Zr₃Bi has a forbidden gap of 0 eV. It is a metal. ZrI₂ is a narrow-gap material. Its forbidden gap is around 0.1 eV.